Laboratory data

BaTiO3 (ceramic, 0.05 wt% Yb additive) by measurement -> ferroelectric Curie temperature 128 °C